Experimental results

- Y2O3 (film, at 248 nm): extinction coefficient (lab-measured) 0.002
- Mn (at 668 nm): extinction coefficient (lab-measured) 4.05
- Hf (at 124 nm, along c): extinction coefficient (lab-measured) 1.22
- K (at 605 nm, bulk, measured behind glass): extinction coefficient (lab-measured) 1.77